Values from experiment

[experimental] Pb3(SeO3)2I2 (monoclinic, calculated from X-ray cell): density = 6.84 g/cm³
[experimental] Ti (hexagonal, 298 K): density = 4.506 g/cm³
[experimental] LuN: density = 11.6 g/cm³
[experimental] YB12 (Fm-3m, UB12 type): density = 3.442 g/cm³
[experimental] La3Al (cubic): density = 5.576 g/cm³
[experimental] C60 (fcc fullerite, after 9.5 GPa treatment at 300 K): density = 1.68 g/cm³
[experimental] KCNO (298 K): density = 2.05 g/cm³
[experimental] CrB (orthorhombic, X-ray density): density = 6.11 g/cm³
[experimental] Au0.492Cu0.508: density = 14.8 g/cm³
[experimental] BaCeF6 (hexagonal, X-ray density): density = 5.62 g/cm³
[experimental] Ni5Si2 (P321, hexagonal): density = 7.58 g/cm³
[experimental] PbCO3 (Pnma, cerussite, given as specific gravity): density = 6.55 g/cm³
[experimental] Li2C2 (Immm, orthorhombic): density = 1.3 g/cm³
[experimental] Na0.71Ca0.29Al1.29Si2.71O8 (oligoclase): density = 2.64 g/cm³
[experimental] Pb(UO2)4(PO4)2(OH)4(H2O)7 (Cmcm, renardite): density = 4.35 g/cm³
[experimental] Lu (P63/mmc, α, hcp, 293 K): density = 9.846 g/cm³
[experimental] Na2CaMg(PO4)2 (brianite): density = 3 g/cm³
[experimental] PtBr3 (R-3): density = 6.504 g/cm³
[experimental] TbS (Fm-3m, NaCl type): density = 7.56 g/cm³
[experimental] IrAsS (pyrite-type derivative, 298 K): density = 10.23 g/cm³
[experimental] Pb3Cu(CrO4)(SiO3)(OH)4(H2O)2 (macquartite, measured specific gravity): density = 5.49 g/cm³
[experimental] Ni (at STP): density = 8.902 g/cm³
[experimental] Pb5Sb4S11 (β, orthorhombic): density = 6.163 g/cm³
[experimental] Bi4Ge3O12 (cubic): density = 7.13 g/cm³